{"formula": "Mn (approximate)", "source": "experimental", "melting point [K]": 1517}